{"formula": "ZnO (film, hexagonal, nanocrystalline, annealed at 450 C, 298 K)", "source": "lab-measured", "unit cell": "a = 3.26 Å"}
{"formula": "ThS (Fm-3m, NaCl type, 298 K)", "source": "lab-measured", "unit cell": "a = 5.685 Å"}
{"formula": "BaSnO3 (Pm-3m, cubic perovskite)", "source": "lab-measured", "unit cell": "a = 4.11 Å"}
{"formula": "PuPt3 (Pm-3m, Cu3Au type)", "source": "lab-measured", "unit cell": "a = 4.107 Å"}
{"formula": "Na2Fe(CN)5(NO)(H2O)2", "source": "lab-measured", "unit cell": "a = 6.17 Å, b = 11.84 Å, c = 15.43 Å"}
{"formula": "Ba3MnTi2O9 (P63/mmc, hexagonal BaTiO3 type)", "source": "lab-measured", "unit cell": "a = 5.74 Å, c = 14.1 Å"}
{"formula": "URu4B4 (I41/acd, LuRu4B4 type)", "source": "lab-measured", "unit cell": "a = 7.459 Å, c = 14.986 Å"}
{"formula": "LuMnO3 (orthorhombic perovskite (high-pressure phase), quenched from high pressure)", "source": "lab-measured", "unit cell": "a = 5.205 Å, b = 5.79 Å, c = 7.31 Å"}
{"formula": "Sr2Sm8Si6O26 (apatite)", "source": "lab-measured", "unit cell": "a = 9.51 Å, c = 7.02 Å"}
{"formula": "Mo50Fe33Ge17", "source": "lab-measured", "unit cell": "a = 11.15 Å, c = 20.06 Å"}
{"formula": "Na2Mg5(MoO4)6", "source": "lab-measured", "unit cell": "a = 10.575 Å, b = 8.617 Å, c = 6.951 Å"}
{"formula": "Cu (fcc)", "source": "lab-measured", "unit cell": "a = 3.603 Å"}
{"formula": "Sb4Te3 (R-3m, laitakarite type)", "source": "lab-measured", "unit cell": "a = 4.26 Å, c = 41.55 Å"}
{"formula": "Mn2Ga (I4/mmm, film, D0_22, on MgO (001), grown at 350 C)", "source": "lab-measured", "unit cell": "c = 7.16 Å"}
{"formula": "LiYF4 (I41/a)", "source": "lab-measured", "unit cell": "a = 5.16 Å"}
{"formula": "MnSb0.5Fe0.5O3 (R-3, melanostibite, ilmenite type)", "source": "lab-measured", "unit cell": "a = 5.226 Å, c = 14.325 Å"}
{"formula": "Ca3Si(OH)6(CO3)(SO4)(H2O)12 (thaumasite, 130 K)", "source": "lab-measured", "unit cell": "a = 11.022 Å, c = 10.374 Å"}
{"formula": "UGa3 (Pm-3m, Cu3Au type)", "source": "lab-measured", "unit cell": "a = 4.248 Å"}
{"formula": "NH4CuCl3 (monoclinic)", "source": "lab-measured", "unit cell": "a = 4.066 Å, b = 14.189 Å, c = 9.003 Å"}
{"formula": "WTe2 (orthorhombic)", "source": "lab-measured", "unit cell": "a = 3.49 Å, b = 6.277 Å, c = 14.07 Å"}
{"formula": "TiBr2 (P-3m1, CdI2 type)", "source": "lab-measured", "unit cell": "a = 3.629 Å, c = 6.492 Å"}
{"formula": "SnTe (Fm-3m, rock salt)", "source": "lab-measured", "unit cell": "a = 6.3 Å"}
{"formula": "UN (Fm-3m, NaCl type)", "source": "lab-measured", "unit cell": "a = 4.88 Å"}
{"formula": "Na2CO3 (γ, incommensurately modulated, basic cell, 295 K)", "source": "lab-measured", "unit cell": "a = 8.92 Å, b = 5.245 Å, c = 6.055 Å"}